Values from experiment

| composition | density [kg/m³], experimental |
|---|---|
| Zr0.87Ce0.13O2 (P42/nmc, ceramic, tetragonal, X-ray density, 298 K) | 6214.8 |
| Fe | 7848 |
| Ta2C (P63/mmc, Fe2N type) | 15100 |
| Ca2AlFeO5 (Ima2, orthorhombic) | 3732 |
| Sr (Fm-3m, ccp) | 2620 |
| ZrSiO4 (zircon) | 4500 |
| KBH4 (cubic, 298 K) | 1178 |
| W (1400 K) | 18950 |
| GaAs (cubic) | 5307 |
| Pb (293 K) | 11350 |
| Ni (Fm-3m, fcc, solid at the melting point, 1726 K) | 8210 |
| Cu (98-99.9% pure, 273.15 K) | 8930 |
| ZnFe2O4 (Fd-3m, spinel) | 5200 |
| Co | 8760 |
| Zr (343 K) | 6490 |
| Al (solid at melting point, 934 K) | 2560 |
| ZrO2 (tetragonal) | 6045 |
| Dy (polycrystal, 600 K) | 8484 |
| CrCl3(H2O)6 (298 K) | 1760 |
| BeO (ceramic) | 2989 |
| Ac (fcc) | 10060 |
| Mn (cubic, 298 K) | 7473 |
| BaTiO3 (tetragonal) | 6000 |
| Ne (solid) | 1442 |